Laboratory data

Researchers measured Pb5Cu2(OH)6(SO4)3(CO3) (caledonite) and found that its unit cell is a = 20.089 Å, b = 7.146 Å, c = 6.56 Å.

When Fe2O3 (R-3c, rhombohedral) is measured, the unit cell is a = 5.033 Å, c = 13.749 Å.

Researchers measured Mg3Ca(CO3)4 (huntite, rhombohedral) and found that its unit cell is a = 9.498 Å, c = 7.816 Å.

Researchers measured Ta2N (hexagonal, at 33.3 at.% N) and found that its unit cell is a = 3.048 Å, c = 4.919 Å.

Researchers measured GdFe2 (Fd-3m, MgCu2 type) and found that its unit cell is a = 7.394 Å.

When InAs is measured, the unit cell is a = 6.1 Å.

When BaBi0.05Pb0.95O3 (ceramic, perovskite, pseudo-monoclinic cell, pseudo-monoclinic perovskite subcell, a = c, 293 K) is measured, the unit cell is a = 4.275 Å, b = 4.257 Å, c = 4.275 Å.

Researchers measured NaB3N2H12 (P63/m, hexagonal) and found that its unit cell is a = 4.339 Å, c = 17.853 Å.

When LiNi0.79Co0.1Mn0.1Cr0.01O2 (R-3m, powder, α-NaFeO2 type) is measured, the unit cell is a = 2.869 Å, c = 14.186 Å.

When CuGaS2 (I-42d, chalcopyrite, 298 K) is measured, the unit cell is a = 5.36 Å, c = 10.49 Å.

Researchers measured PrPd2Ge (YPd2Si type) and found that its unit cell is a = 7.617 Å, b = 6.993 Å, c = 5.735 Å.

Researchers measured LuF3 (hexagonal high-temperature YF3 type, high-temperature modification, tentative hexagonal cell) and found that its unit cell is a = 6.96 Å, c = 8.3 Å.

Researchers measured Co2Nb (Fd-3m, C15 Cu2Mg type) and found that its unit cell is a = 6.758 Å.

Researchers measured KNbO3 (P4mm, tetragonal, 493 K) and found that its unit cell is a = 3.997 Å.

When TlBa2CuO5 (tetragonal, approximate, slightly oxygen off-stoichiometric) is measured, the unit cell is a = 3.8 Å, c = 9.5 Å.

Researchers measured Pd4GaAs (hexagonal) and found that its unit cell is a = 9.2 Å, c = 3.7 Å.

Researchers measured CaZrNbFeO7 (zirconolite) and found that its unit cell is a = 12.73 Å, b = 7.36 Å, c = 11.57 Å.

When CaZrO3 (perovskite, distorted perovskite, multiple cell) is measured, the unit cell is a = 8.02 Å, b = 8.01 Å, c = 8.02 Å.

Researchers measured Cu2.47Ba6Cd0.52Sn4S16 (cubic) and found that its unit cell is a = 14.573 Å.

Researchers measured Bi0.5Na0.5TiO3 (ceramic, perovskite, pseudocubic cell of rhombohedral phase) and found that its unit cell is a = 3.868 Å.

When Ca2SiO4 (α′, stabiliser present) is measured, the unit cell is a = 10.91 Å, c = 6.76 Å.

Researchers measured PrO2 (cubic) and found that its unit cell is a = 5.36 Å.

When TiN0.82 (Fm-3m, B1 (rock-salt type), disordered vacancies) is measured, the unit cell is a = 4.228 Å.

Researchers measured Ca2UO2(CO3)3(H2O)11 (liebigite) and found that its unit cell is a = 16.71 Å, b = 17.55 Å, c = 13.79 Å.